## Os
Experimental results
cohesive energy: 788.5 kJ/mol